Laboratory data

## Fe2SiO4 (Pnma, at 589 nm, fayalite, least principal value)
Experimental results
refractive index: 1.824

## HfO2 (infrared)
Experimental results
refractive index: 1.95